Values from experiment

- NaTlF4 (Fm-3m, fluorite type): unit cell (measured) a = 5.45 Å
- NaSmSe2 (R-3m, NaFeO2 type): unit cell (measured) a = 4.2 Å, c = 20.8 Å
- Ca10(SiO4)(PO4)4(SO4)F2 (hexagonal): unit cell (measured) a = 9.45 Å, c = 6.96 Å
- CsMo2P3O13 (α): unit cell (measured) a = 7.48 Å, b = 8.46 Å, c = 9.02 Å